Researchers measured Cr2O3 (R-3c, at 671 nm, eskolaite, mean index) and found that its refractive index is 2.5. Researchers measured Fe2SiO4 (Pnma, at 589 nm, fayalite, greatest principal value) and found that its refractive index is 1.886. Researchers measured Al2O3 (α, along c) and found that its refractive index is 1.761. Researchers measured SiO (film, indicative value, depends on deposition) and found that its refractive index is 1.9. When S (at 589 nm, middle principal value) is measured, the refractive index is 2.043. Researchers measured Ca(VO)(Si4O10)(H2O)4 (at 589 nm, cavansite, least principal value) and found that its refractive index is 1.542. When Na2CO3 (at 589 nm, single value listed) is measured, the refractive index is 1.535. When Zn2(AsO4)(OH)(H2O) (at 589 nm, legrandite, approximate) is measured, the refractive index is 1.709.